Laboratory data

By experiment, one obtains for CdO (atomization energy per formula unit) a cohesive energy of 147.5 kcal/mol.
By experiment, one obtains for Pr (hexagonal, heat of sublimation) a cohesive energy of 85.5 kcal/mol.
Measurements on W (heat of atomisation at 298 K, 298 K) yield a cohesive energy of 203.1 kcal/mol.
Measurements on Sc (enthalpy of atomisation at 298 K, 298 K) yield a cohesive energy of 90.3 kcal/mol.
Measurements on Ni (enthalpy of atomization at 298 K, 298 K) yield a cohesive energy of 102.8 kcal/mol.
Measurements on Mg (enthalpy of atomisation at 298 K, 298.15 K) yield a cohesive energy of 35 kcal/mol.
Measurements on Y (enthalpy of formation of gaseous atoms, 298 K) yield a cohesive energy of 103 kcal/mol.
By experiment, one obtains for KH (atomization energy per formula unit) a cohesive energy of 88 kcal/mol.
By experiment, one obtains for Li (sublimation to monatomic vapour, 298 K) a cohesive energy of 39 kcal/mol.
By experiment, one obtains for Kr (solid, heat of sublimation corrected to 0 K, 0 K) a cohesive energy of 2.8 kcal/mol.
Measurements on Rb (Im-3m, bcc, heat of atomization at 0 K, 0 K) yield a cohesive energy of 19.6 kcal/mol.
Measurements on GeO2 (atomization energy per formula unit) yield a cohesive energy of 340.9 kcal/mol.
Measurements on Rb (sublimation enthalpy to monatomic gas at 298 K, 298 K) yield a cohesive energy of 19.5 kcal/mol.
Measurements on Y (heat of atomization at 25 C, 298 K) yield a cohesive energy of 101.5 kcal/mol.
By experiment, one obtains for Cd (corrected to 0 K, 0 K) a cohesive energy of 28 kcal/mol.
Measurements on Ca (Fm-3m, α, A1, heat of sublimation at 298 K, 298 K) yield a cohesive energy of 42.6 kcal/mol.
Measurements on Se (enthalpy of atomization at 298 K, 298 K) yield a cohesive energy of 54.3 kcal/mol.
By experiment, one obtains for Si (heat of atomization at 298 K, 298 K) a cohesive energy of 108 kcal/mol.
By experiment, one obtains for Fe (α, heat of sublimation) a cohesive energy of 96 kcal/mol.
By experiment, one obtains for KBr (298 K) a cohesive energy of 140.8 kcal/mol.
Measurements on As (heat of atomization at 25 C, 298 K) yield a cohesive energy of 69.4 kcal/mol.
By experiment, one obtains for Cr (latent heat of vaporization) a cohesive energy of 89.4 kcal/mol.
By experiment, one obtains for Y (enthalpy of atomisation at 298 K, 298 K) a cohesive energy of 98 kcal/mol.
By experiment, one obtains for Rh (heat of atomization) a cohesive energy of 133.1 kcal/mol.